formula, source, Schottky barrier for electrons [eV]
"GaAs (sputtered contact, with TiW)", measured, 0.78
"SiC (F-43m, film, (100) face, 3C, grown on Si, ideality factor 1.5, with Au)", measured, 1.2
"GaP (n-type; average where reported values spread, with Ag, 300 K)", measured, 1.2
"SiO2 (amorphous, film, zero-field threshold, cubic yield fit, with Al)", measured, 3.19
"ZnO ((0001) face, hydrogen peroxide treated, air-exposed, with Pt)", measured, 0.93
"GaAs (n-type, with Cu)", measured, 0.96
"GaAs ((100) face, n-type, MBE-grown, (4x6) starting surface, with Ag)", measured, 0.97
"Si ((110) face, n-type, epitaxial NiSi2, flat-band value, with NiSi2)", measured, 0.65
"Si (2.8e+15 carriers per cm³, n-type, from C-V intercept, with W)", measured, 0.66
"Si (n-type, with ErSi1.7)", measured, 0.28
"ZnO ((11-20) face, as-grown surface, with Ag)", measured, 0.92
"GaAs (n-type, before annealing, with Pt, 298 K)", measured, 0.84